Take the band gap of La5Ti2AgS5O7 to be 2.2 eV. The band gap of titanium monoboride (TiB) is 0 eV, as it is metallic.